Experiment gives KBr (Fm-3m, NaCl structure, at 1 kHz, 300 K) a static permittivity of 4.8735. Experiments find that SiO2 (amorphous, quartz glass, approximate value) has a static permittivity of 4. Experiment gives Pb(Zr0.53Ti0.47)O3 (film, clamped, eps33, single-crystal film on MgO) a static permittivity of 200. Experiment gives Pb0.988(Ti0.48Zr0.52)0.976Nb0.024O3 (ceramic, poled, unclamped (constant stress), in the basal plane) a static permittivity of 1730. Experiment gives Al2O3 (R-3c, sapphire, along c, 1073 K) a static permittivity of 13.5. Experiments find that ZnWO4 (P2/c, ceramic, wolframite, at microwave frequency) has a static permittivity of 17.6. Experiments find that Al2O3 (ceramic, at 1 GHz, 96-99.5% alumina) has a static permittivity of 10. Experiments find that Ba(Co0.3Y0.05Nb0.65)O3 (ceramic, microwave frequency) has a static permittivity of 37. Experiment gives SiC (3C) a static permittivity of 9.6. Experiments find that Pb2Bi4Ti5O18 (ceramic, five-layer Aurivillius, co-precipitation, 95% dense, 298 K) has a static permittivity of 220. Experiment gives Ba3MgTa2O9 (ceramic, complex perovskite, microwave frequency, commercial ceramic) a static permittivity of 24. Experiment gives RbF (Fm-3m, NaCl structure, 500 Hz to 20 MHz, 300 K) a static permittivity of 6.5. Experiments find that Ca0.99Zn0.01TiO3 (ceramic, orthorhombic, densest sample, sintered at 1150 C) has a static permittivity of 159. Experiment gives SiO2 (quartz, constant stress, along c, 298 K) a static permittivity of 4.6. Experiment gives KMgF3 (Pm-3m) a static permittivity of 5.98. Experiment gives Li3AlB2O6 (ceramic, at 16.9 GHz, sintered at 700 C) a static permittivity of 4.9.